Experimental results

Experiments find that La (300 K) has a Seebeck coefficient of 1.7 μV/K.

Experiment gives C (graphite, recrystallized pyrolytic graphite, type AB, along c, 298 K) a Seebeck coefficient of -0.07 μV/K.

Experiment gives Hg2.82AsF6 (in the basal plane, 298 K) a Seebeck coefficient of 1.5 μV/K.

Experiment gives VO2 (high-temperature, metallic phase, above transition, along c) a Seebeck coefficient of -23 μV/K.

Experiments find that La5Si3 has a Seebeck coefficient of -6 μV/K.

Experiments find that LaCrO3 (polycrystal, 5e+19 carriers per cm³, p-type) has a Seebeck coefficient of 520 μV/K.

Experiments find that ZrC0.628 has a Seebeck coefficient of 0.1 μV/K.

Experiment gives NiP2 (8.7e+17 carriers per cm³, 300 K) a Seebeck coefficient of 392 μV/K.